The band gap is 0 eV for Y2FeC4 and 0 eV for SrCsFe4As4.